Experiments find that Mg (polycrystal, extruded, 0.05% porosity) has a density of 1.739 g/cm³.
Experiment gives MnO2 (pyrolusite) a density of 5.06 g/cm³.
Experiment gives Nb0.755Sn0.245 (300 K) a density of 8.86 g/cm³.
Experiments find that ThC (Fm-3m, B1) has a density of 10.62 g/cm³.
Experiments find that CsNdGeS4 (orthorhombic, calculated from X-ray cell) has a density of 4.039 g/cm³.
Experiments find that MnSO4(H2O) (C2/c, monoclinic, kieserite type) has a density of 2.96 g/cm³.
Experiment gives W (fibre, 10 um diameter) a density of 19.4 g/cm³.
Experiment gives Mg57Cu34Nd9 (amorphous) a density of 4.1 g/cm³.
Experiments find that Mo (bc cubic, 293 K) has a density of 10.2 g/cm³.
Experiments find that CoSeO4(H2O)6 (monoclinic) has a density of 2.24 g/cm³.
Experiment gives Ti (polycrystal, commercial purity, as-supplied) a density of 4.52 g/cm³.
Experiments find that KCa4Si8O20F(H2O)8 (apophyllite, specific gravity of mineral) has a density of 2.3 g/cm³.
Experiment gives ZrO2 (ceramic, cubic, guideline value, technical ceramic) a density of 6.3 g/cm³.
Experiment gives Ce70Al10Ni10Cu10 (amorphous, bulk metallic glass) a density of 6.67 g/cm³.
Experiment gives CoGe1.5S1.5 (cubic, calculated from X-ray cell) a density of 5.58 g/cm³.
Experiment gives Mg2SiO4 (olivine) a density of 3.2 g/cm³.
Experiment gives Cu(UO2)(OH)4 (P-1, vandenbrandeite, measured specific gravity) a density of 5.03 g/cm³.
Experiments find that SiO2 (low quartz (α-quartz), 273 K) has a density of 2.65 g/cm³.
Experiment gives RhP2 (P21/c, arsenopyrite, 298 K) a density of 6.053 g/cm³.
Experiments find that ErS has a density of 8.38 g/cm³.
Experiment gives HgGa2Te4 a density of 6.481 g/cm³.
Experiments find that KB3O3(OH)4(H2O) (C2/c, calculated from unit cell, 163 K) has a density of 1.86 g/cm³.
Experiments find that NaSbF4 (P21/c) has a density of 3.83 g/cm³.
Experiment gives CaF2 (160 K) a density of 3.2017 g/cm³.
Experiments find that ZnCO3 (R-3c, smithsonite, X-ray density) has a density of 4.43 g/cm³.
Experiment gives CrTiNdO5 (powder) a density of 5.65 g/cm³.
Experiment gives Ca0.98Mn0.92Mg0.1Fe0.008SiO4 (Pnma, olivine) a density of 3.448 g/cm³.
Experiment gives BaCO3 (293 K) a density of 4.29 g/cm³.
Experiments find that K (printed as specific gravity) has a density of 0.865 g/cm³.
Experiment gives YTaO4 (Nb-activated phosphor) a density of 7.5 g/cm³.
Experiments find that NaAlSiO4 (nephelite, specific gravity) has a density of 2.61 g/cm³.
Experiment gives Cu (polycrystal, commercial purity (ETP copper), 298 K) a density of 8.94 g/cm³.